Experimental results

composition	refractive index (measured)
CsI (Tl- or Na-doped scintillator)	1.84
Mg2SiO4 (at 589 nm, forsterite, natural, low-iron sample, middle principal value)	1.6519
Ca(IO3)2(H2O)6 (at 530 nm, along a, 298 K)	1.625
Ca3(OH)2SiO4(H2O) (at 589 nm, least principal value)	1.589
SiC (at 589 nm, hexagonal, in the basal plane)	2.6488
InSb (at 22000 nm)	3.8
KBr (transparent region)	1.53
PtBr2I2 (at 589 nm, greatest principal value)	2.09